Values from experiment

composition, source, ferroelectric Curie temperature [K]
K3Li2Nb5O15 (K2O:Li2O:Nb2O5 = 33:23:44 mol%), measured, 771
"KNbO3 (perovskite, tetragonal to cubic, on heating)", measured, 703
"MnSb2S4 (C2/m, monoclinic, spin-driven, at antiferromagnetic ordering)", measured, 25
Sr0.993Ca0.007TiO3, measured, 18
"KNbO3 (P4mm, ceramic, tetragonal, tetragonal to cubic, on heating)", measured, 743
Sr0.75Ba0.25Nb2O6 (approximate), measured, 330
MnWO4, measured, 12.5
LiTaO3, measured, 950
"TlInS2 (C2/c, approximate, incommensurate to commensurate ferroelectric transition)", measured, 200
HCl (solid), measured, 98
"Zn0.9Li0.1O (ceramic, cold-pressed and sintered, nominal composition)", measured, 330
KNbO3 (perovskite), measured, 683
"DyMn2O5 (Pbam, at incommensurate-commensurate magnetic lock-in transition)", measured, 39
Rb2ZnCl4 (incommensurate to commensurate ferroelectric phase), measured, 192
KNO3, measured, 398
K3Li2Nb5O15 (K2O:Li2O:Nb2O5 = 30:25:45 mol%), measured, 725